compound	saturation magnetisation (measured) [T]
La2Co14B (4.2 K)	1.1
Fe4N (cubic, 298 K)	1.9
BaFe12O19 (hexagonal ferrite, saturation)	0.45
Fe72B28 (amorphous, rapidly quenched, 298 K)	1.4
PbFe12O19 (P63/mmc, magnetoplumbite, 298 K)	0.43
Co81Cr19 (P63/mmc, film, hcp, 100 nm thick film, 298 K)	0.64
Y1.3Ca0.9Eu0.16Er0.64Fe4.1Ge0.9O12 (film, garnet, LPE film on Gd3Ga5O12, nominal rare-earth content from melt)	0.029
Nd0.6Zr0.4Fe10Si2 (I4/mmm, ThMn12 type, 298 K)	1.2
BaZnFe17O27 (W-type hexaferrite, 298 K)	0.48
Ni (approximate value, foil before hydrogen charging)	0.58
Ni0.8Zn0.2Fe2O4 (spinel)	0.46
Co (saturation flux density)	1.8
Fe0.5Co0.5 (film, nanocrystalline, sputtered)	2.3
FePt (P4/mmm, film, L1_0, rapid thermally annealed at 750 C, (001)-textured, about 10 nm thick, 298 K)	1.4
MgFe2O4 (spinel, cation distribution Mg0.1Fe0.9[Mg0.9Fe1.1]O4, 298 K)	0.14
Fe2O3 (γ, 298 K)	0.48
Sr0.7La0.3Fe11.7Co0.3O19 (magnetoplumbite)	0.47
Fe (0 K)	2.2
Ni0.57Zn0.43Fe2O4 (ceramic, commercial ferrite, may contain minor other components)	0.49
MnAs (hexagonal)	0.84
Y3Ga0.4Fe4.6O12 (garnet, 293 K)	0.12
MnBi (P63/mmc, film, LTP, hexagonal, 40 nm c-axis textured film, traces of residual Bi, 350 K)	0.59
Bi0.2Ca2.8Fe3.6V1.4O12	0.065
Ni	0.58